Measured properties

[experimental] CdTe (acceptor, tentative assignment, for Cd vacancy-2Al complex): defect level above the valence band = 52.1 meV